Experimental results

| formula | linear thermal expansion coefficient [10⁻⁶/K], lab-measured |
|---|---|
| Ne (solid, 10 K) | 339 |
| Sn (β, along c, 500 K) | 41.4 |
| ZrC (Fm-3m, B1, mean coefficient) | 7 |
| CaF2 (ceramic, 293 to 573 K) | 20.2 |
| Fe (Fm-3m, gamma (fcc), 99.9+% purity, 1189 to 1661 K) | 23.04 |
| MgGa2O4 (Fd-3m, spinel, 1273 K) | 14 |
| CaAl2Si2O8 (ceramic, anorthite, 95 to 97% pure, 298 to 633 K) | 4.3 |
| Os (293 K) | 4.68 |
| Re0.248W0.752 (25 wt% Re, well-annealed, provisional values, 1000 K) | 5.7 |
| Pb (600 K) | 36.7 |
| HfC0.99 (Fm-3m, B1, 298 K) | 6.6 |
| Ni2SiO4 (liebenbergite (olivine), Pbnm setting, along c, 298 to 1173 K) | 11.2 |